Values from experiment

In the laboratory, KNO3 (polycrystal, pressed compact, 273 K) shows a thermal conductivity of 2.09 W/(m K).